Values from experiment

As measured, TiN (film, 937 nm thick film) is found to have a nanoindentation hardness of 11.19 GPa.
As measured, Cr0.415Al0.585N (Fm-3m, film, B1 cubic, sputtered nanostructured film) is found to have a nanoindentation hardness of 36.3 GPa.
Al6.8Cr6.8Mo6.8Ti6.8Zr6.8N66 (Fm-3m, film, NaCl type fcc) was studied experimentally, and its nanoindentation hardness equals 19.6 GPa.
SiC (F-43m, film, 3C, single-crystal film on Si) was studied experimentally, and its nanoindentation hardness equals 31.2 GPa.
As measured, SiC (P63mc, 6H) is found to have a nanoindentation hardness of 37 GPa.
As measured, TiB1.43 (film, approximate highest value, {0001} textured sputtered coating, Ti-rich stacking faults) is found to have a nanoindentation hardness of 44 GPa.
Al2O3 (amorphous, film, 70 nm film on Si, 25 nm depth) was studied experimentally, and its nanoindentation hardness equals 12.3 GPa.
As measured, Cr0.35Mo0.65N (film, magnetron sputtered, before sulfurizing, 298 K) is found to have a nanoindentation hardness of 28.55 GPa.
Cu6Sn5 was studied experimentally, and its nanoindentation hardness equals 6.3 GPa.
As measured, TiO2 (film, deposited at 1e-4 mbar O2) is found to have a nanoindentation hardness of 8.45 GPa.
(ZrO2)0.92(Y2O3)0.08 (ceramic, cubic, 92% dense, microwave sintered) was studied experimentally, and its nanoindentation hardness equals 10.12 GPa.
Bi3Se2Te (film, 200 nm nanocrystalline PLD film, grown at 2.0e-1 Torr He) was studied experimentally, and its nanoindentation hardness equals 3.2 GPa.
AlCrTaTiZrN5 (Fm-3m, film, NaCl type fcc, deposited at -150 V bias) was studied experimentally, and its nanoindentation hardness equals 36 GPa.
W76Si12N12 (film, crystalline, as-deposited, sputtered, 298 K) was studied experimentally, and its nanoindentation hardness equals 42 GPa.
As measured, Ni (film, nanocrystalline coating on Al foam, 2 mN load, mean of four positions, line at 45 or 60 deg to interface) is found to have a nanoindentation hardness of 4.3 GPa.
As measured, W2N (film, fcc, 298 K) is found to have a nanoindentation hardness of 26 GPa.
ZnO (298 K) was studied experimentally, and its nanoindentation hardness equals 5 GPa.
As measured, Bi2Se3 (film, on c-plane sapphire, approximate) is found to have a nanoindentation hardness of 1.8 GPa.
As measured, Au5Sn (R3) is found to have a nanoindentation hardness of 2.5 GPa.
NbN (film) was studied experimentally, and its nanoindentation hardness equals 17 GPa.
Hf33.7Nb15Ti18.5V5.64Zr13.5N13.7 (Fm-3m, film, NaCl type fcc, deposited at -200 V bias) was studied experimentally, and its nanoindentation hardness equals 58 GPa.
C (amorphous, film, diamond-like carbon, PLD film at 14 J/cm2, about 70% sp3) was studied experimentally, and its nanoindentation hardness equals 30.2 GPa.
As measured, Ti (polycrystal, commercially pure, selective laser melted at low scan speed) is found to have a nanoindentation hardness of 2.95 GPa.
As measured, ZrC (polycrystal, 50 mN load) is found to have a nanoindentation hardness of 26.4 GPa.